| compound | band gap [eV], measured |
|---|---|
| SiC (F-43m, 3C, 298 K) | 2.36 |